Reported measurements

Measurements on Nd3Ga5O12 (Ia-3d, garnet, cubic, Hill average of single-crystal constants, 293 K) yield a Poisson's ratio of 0.286. Measurements on Pr (P63/mmc, dhcp, 300 K) yield a Poisson's ratio of 0.281. By experiment, one obtains for Nb4AlC3 (413 MAX phase, parallel to basal planes, in the basal plane) a Poisson's ratio of 0.22. By experiment, one obtains for MgAl2O4 (spinel, isotropic polycrystalline average) a Poisson's ratio of 0.26. Measurements on MgO(Al2O3)2.61 (Fd-3m, spinel, Hill average from single-crystal elastic constants, 298 K) yield a Poisson's ratio of 0.26. By experiment, one obtains for LiIO3 (hexagonal, Hill average of measured adiabatic single-crystal elastic constants, 298 K) a Poisson's ratio of 0.247. By experiment, one obtains for Mg (polycrystal, as-extruded, textured, shear polarised along transverse direction, 298 K) a Poisson's ratio of 0.281. By experiment, one obtains for NaBr (Fm-3m, rock salt, Hill average of single-crystal constants, 295 K) a Poisson's ratio of 0.264.